Laboratory data

[lab-measured] MoSe2 (film, magnetron-sputtered film, optical absorption): optical gap = 1.1 eV
[lab-measured] Ga2O3 (C2/m, β, direct absorption edge, E parallel to a*, Mg-doped (010) substrate, polarized transmittance, along a*, 298 K): optical gap = 4.6 eV
[lab-measured] SnO2 (direct forbidden, in the basal plane): optical gap = 3.6 eV
[lab-measured] TiO2 (P42/mnm, film, rutile, hydrothermal nanorod array on FTO glass, rods about 70 nm diameter, UV-visible absorption): optical gap = 3.0 eV